Experimental results

Measurements on NH4LiSO4 (II, 305.15 K) yield an elastic constant C22 of 44 GPa.

By experiment, one obtains for MgSiO3 (orthorhombic perovskite) an elastic constant C22 of 510 GPa.

Measurements on Li2GeO3 (293 K) yield an elastic constant C22 of 120 GPa.

Measurements on Al2SiO4F2 (topaz) yield an elastic constant C22 of 349 GPa.

Measurements on Mg1.86Fe0.14SiO4 (olivine, 298 K) yield an elastic constant C22 of 198 GPa.

Measurements on Al4SiO8 (mullite, rounded value, 298 K) yield an elastic constant C22 of 235 GPa.

By experiment, one obtains for Ba2NaNb5O15 an elastic constant C22 of 247 GPa.

Measurements on ZnSO4(H2O)7 (orthorhombic, 298 K) yield an elastic constant C22 of 29 GPa.